Measurements on SnCl2 (relative to SnO2, for Sn, 77 K) yield an isomer shift of 4.06 mm/s. Measurements on Fe5C2 (powder, χ-carbide, site I, relative to alpha-Fe, in used catalyst, for Fe, 77 K) yield an isomer shift of 0.33 mm/s. By experiment, one obtains for Re (dilute 181Ta impurity in host metal (181W source), relative to Ta metal absorber, for Ta, 298 K) an isomer shift of -14 mm/s. Measurements on Fe2O3 (powder, maghemite, relative to alpha-Fe, natural maghemite in soil clay fraction, for Fe, 298 K) yield an isomer shift of 0.35 mm/s. Measurements on YBa2Cu2.95Fe0.05O7 (relative to bcc Fe; component D-1 (Cu1 site); slow-cooled in air from 1193 K, oxygen content 7-x, for Fe, 298 K) yield an isomer shift of 0.03 mm/s. Measurements on Eu2TiO4 (relative to Sm2O3, for Eu) yield an isomer shift of -12.8 mm/s. Measurements on ErFe4B (against alpha-Fe, 2c site, for Fe, 77 K) yield an isomer shift of -0.04 mm/s. By experiment, one obtains for FeNb0.5W0.5O4 (Fe2+ doublet, relative to Rh matrix, for Fe, 300 K) an isomer shift of 0.9 mm/s. Measurements on TeBr4 (against 125I/Cu, for Te, 78 K) yield an isomer shift of 1.1 mm/s. Measurements on SrFe2Cr10O19 (2b site, relative to Rh, paramagnetic, for Fe, 295 K) yield an isomer shift of 0.2 mm/s. By experiment, one obtains for Ga2Te3 (against ZnTe source, for Te) an isomer shift of 0.37 mm/s. By experiment, one obtains for SnBr4 (relative to SnO2, for Sn) an isomer shift of 1.14 mm/s. By experiment, one obtains for CsI3 (129I, relative to ZnTe; one of three inequivalent iodine sites, the one with largest quadrupole coupling, for I, 4 K) an isomer shift of 1.4 mm/s. Measurements on Fe3B7O13Br (powder, boracite, site C, against Rh(57Co) source at 4.2 K, for Fe, 13.2 K) yield an isomer shift of 1.032 mm/s. By experiment, one obtains for SnF2 (orthorhombic, against alpha-Sn, for Sn, 80 K) an isomer shift of 1.2 mm/s. Measurements on Ba7CuFe6F34 (relative to metallic iron, site 2 (4i), for Fe, 4.2 K) yield an isomer shift of 0.55 mm/s. By experiment, one obtains for CaLaBaCu2.85Fe0.15O7 (P4/mmm, relative to metallic Fe at RT; doublet E, Fe clusters in Cu(1) sites, for Fe, 298 K) an isomer shift of -0.019 mm/s. Measurements on Eu2O3 (151Eu, against 151Sm2O3 source, for Eu) yield an isomer shift of -0.045 mm/s. By experiment, one obtains for EuCl3 (151Eu, against EuF3, for Eu, 298 K) an isomer shift of 0.049 mm/s. Measurements on Fe2F5(H2O)7 (Fe2+ in Fe(OH2)6 octahedra, relative to metallic iron at RT, for Fe, 297 K) yield an isomer shift of 1.215 mm/s. By experiment, one obtains for Fe2O3 (γ, against bcc Fe; A site, for Fe, 300 K) an isomer shift of 0.18 mm/s. By experiment, one obtains for SnI4 (129I resonance, relative to ZnTe source, for I, 85 K) an isomer shift of 0.43 mm/s. By experiment, one obtains for Pr2Fe17 (weighted average over sites, relative to room-temperature alpha-Fe, for Fe, 85 K) an isomer shift of 0.049 mm/s. By experiment, one obtains for Fe0.785Mn0.215 (polycrystal, γ, relative to α-Fe at 298 K, for Fe, 298 K) an isomer shift of -0.09 mm/s. By experiment, one obtains for Gd5Ge2Si1.54Sn0.46 (P21/c, monoclinic Gd5Si2Ge2 type, against CaSnO3; site B, 22% area, for Sn, 298 K) an isomer shift of 2.139 mm/s. By experiment, one obtains for TeI4 (relative to 125I/Cu source, for Te, 80 K) an isomer shift of 1 mm/s. By experiment, one obtains for AgAu(CN)4 (against Pt source, for Au, 4.2 K) an isomer shift of 4.2 mm/s. By experiment, one obtains for FeOOH (powder, lepidocrocite (γ), relative to α-Fe; in mixture with green rust, for Fe, 298 K) an isomer shift of 0.38 mm/s. By experiment, one obtains for Fe0.804Mn0.196 (polycrystal, ε, relative to α-Fe at 298 K, for Fe, 298 K) an isomer shift of -0.13 mm/s. Measurements on InSb (relative to 121Sb in SnO2, for Sb, 80 K) yield an isomer shift of -8.4 mm/s. Measurements on FeOOH (beta, for Fe) yield an isomer shift of 0.4 mm/s. Measurements on AuSe (powder, α, against Pt metal source, Au(III) site, alternative nested doublet fit, for Au) yield an isomer shift of 1.89 mm/s.